Reported measurements

By experiment, one obtains for TiO2 (film, propagating breakdown) a breakdown field of 0.2 MV/cm.

Measurements on SiC (4H) yield a breakdown field of 3.5 MV/cm.

By experiment, one obtains for SiC (4H) a breakdown field of 2.9 MV/cm.

By experiment, one obtains for Ta2O5 (film, anodic 2200 A film, evaporated Al counterelectrode, onset of current increase) a breakdown field of 1.09 MV/cm.